Reported measurements

Task: give the experimental result for Fe7S8 (vacancy-ordered 3c or 4c superstructure).
Answer: magnetic order ferrimagnetic

Q: What magnetic order has been measured for HoCoSi2 (Cmcm, CeNiSi2 type)?
A: antiferromagnetic.

Q: What magnetic order has been measured for LaMn0.5Ga0.5O3?
A: ferromagnetic.

Q: What magnetic order has been measured for Mn11Ge8 (θ)?
A: antiferromagnetic.

Q: What magnetic order has been measured for Gd5Si2Ge2 (orthorhombic Gd5Si4 type)?
A: ferromagnetic.

Task: give the experimental result for Mn (I-43m, α (A12), noncollinear).
Answer: magnetic order antiferromagnetic

Task: give the experimental result for Fe2O3 (R-3c, hematite (α), slight net ferrimagnetism).
Answer: magnetic order antiferromagnetic

Q: What magnetic order has been measured for ZrFe1.96Al0.04 (Fd-3m, C15 (MgCu2 type))?
A: ferromagnetic.

Q: What magnetic order has been measured for DyFeO3 (orthoferrite)?
A: antiferromagnetic.

Task: give the experimental result for PbFe12O19 (P63/mmc, magnetoplumbite).
Answer: magnetic order ferrimagnetic

Task: give the experimental result for NpPd3 (Pm-3m, AuCu3 type).
Answer: magnetic order antiferromagnetic

Q: What magnetic order has been measured for Mn3O4 (hausmannite)?
A: ferrimagnetic.